Researchers measured ThSiO4 (β, monazite type (huttonite), synthetic, from α-ThSiO4 at 1400 C) and found that its unit cell is a = 6.77 Å, b = 6.98 Å, c = 6.51 Å.
Researchers measured CeNi2B2C (I4/mmm, 298 K) and found that its unit cell is a = 3.638 Å.